Q: What unit cell has been measured for BaTiO3 (Pm-3m, cubic perovskite)?
A: a = 4 Å.

Task: give the experimental result for TlZnF3 (P63/mmc, 6L hexagonal perovskite).
Answer: unit cell a = 5.93 Å, c = 14.52 Å

Q: What unit cell has been measured for ZnO (P63mc, powder, wurtzite, calcined at 1100 C)?
A: c = 5.22 Å.

Task: give the experimental result for Ca4Al2Fe2O10 (orthorhombic).
Answer: unit cell b = 14.42 Å

Task: give the experimental result for CeNi3 (D0_21).
Answer: unit cell a = 4.95 Å, c = 16.48 Å

Q: What unit cell has been measured for Tl2PtCl6 (Fm-3m, K2PtCl6 type (J1_1))?
A: a = 9.78 Å.

Q: What unit cell has been measured for Zr1.05Te2 (P-3m1, CdI2 type)?
A: a = 3.95 Å, c = 6.62 Å.

Task: give the experimental result for YBa2Cu3O6.96 (powder, orthorhombic, 296 K).
Answer: unit cell a = 3.82 Å, b = 3.89 Å, c = 11.69 Å